Values from experiment

## Al2O3 (ceramic, sintered)
Measured results
thermal conductivity: 0.19 W/(cm K)

## GaAs (298 K)
Measured results
thermal conductivity: 0.5 W/(cm K)

## Ag0.879Pt0.121 (polycrystal, annealed)
Measured results
thermal conductivity: 0.9 W/(cm K)

## Pd (Fm-3m, fcc, 273 to 373 K)
Measured results
thermal conductivity: 0.76 W/(cm K)